compound	activation energy of diffusion (experimental) [eV]
Si (intrinsic diffusion, nitrogen anneals, for P, 1083 to 1373 K)	2.74
V (bcc, low H concentration, for H, 143 to 667 K)	0.045
TiH0.08 (α, approximate, hydrogen solid solution, for H)	0.56
Fe (Fm-3m, γ (fcc), for N)	1.7412
Fe (Im-3m, α, solid solution, for Si, 1473 to 1623 K)	2.0815
NiS (for S, along c, 1073 to 1153 K)	2.89
Si (H in bond-centre sites, for H)	0.48
ZnS (for Au)	1.16
Ge (for Ga)	3
BeO (polycrystal, bulk diffusion not controlled by impurities, from analysis of several data sets, for Be)	4
KCl (for Pb, 473 to 748 K)	1.01
Au (Fm-3m, fcc, first term of two-exponential fit, for Au, 603 to 1333 K)	1.7
CdTe (p-type, Bridgman grown, for Se)	1.35
GaAs (slow component, for Ag, 773 to 1433 K)	1.5
Al (for H)	0.44839
Si (for O, 673 to 1673 K)	2.5498
Si (singly positive defect component, equilibrium, for Al)	4.2
Si (intrinsic, steady-state, for P)	3.6
Si (approximate value, for Si)	4.7
NaCl (vacancy-pair contribution, for Cl)	2.37
Si (self-interstitial contribution to self-diffusion only, intrinsic conditions, for Si, 973 to 1523 K)	4.95
Si (interstitial-limited, interstitial-substitutional mechanism, for Au, 1073 to 1473 K)	1.12
Ta (for C, 2473 to 2953 K)	2.0902
NaCl (for Cl)	2.0468